Reported measurements

When MoSe2 (P63/mmc, at 400 nm, 2H) is measured, the refractive index is 3.26.
When ZnS (at 300000 nm, printed as square root of permittivity) is measured, the refractive index is 2.88.
Researchers measured CaAl4O7 (at 589 nm, β, probably orthorhombic, least principal value) and found that its refractive index is 1.662.
Researchers measured (NH4)2B10O16(H2O)5 (at 589 nm, ammonioborite, least principal value) and found that its refractive index is 1.47.